Experiment gives BeO (ceramic, 99% BeO ceramic, density 2.85 g/cm3) a Knoop hardness of 1200 kgf/mm².
Experiments find that MgAl2O4 (ceramic, spinel, dense, 0.1 kgf load) has a Knoop hardness of 1700 kgf/mm².
Experiment gives GaP (298 K) a Knoop hardness of 845 kgf/mm².
Experiments find that TlCl0.7Br0.3 (KRS-6, nominal composition; approximate, 500 g load, 298 K) has a Knoop hardness of 30 kgf/mm².
Experiment gives Si3N4 (ceramic, approximate, 298 K) a Knoop hardness of 2200 kgf/mm².